Nb3Si is metallic, so its band gap is 0 eV. LaNb3O9's band gap is 3.22 eV.